composition & method & heat capacity [J/(mol K)] \\
\hline
Fe2N (298 K) & experiment & 70 \\
Sb (listed as c_v, 293 K) & experiment & 25.3 \\
HfO2 (298.15 K) & experiment & 60.25 \\
NaF (298 K) & experiment & 47 \\
PuO2 (298 K) & experiment & 71.1 \\
ZrC (zone-refined, 11.20 wt% C, 301.41 K) & experiment & 38.1 \\
Ru (293 K) & experiment & 23.8 \\
K2CrO4 (298 K) & experiment & 145.98 \\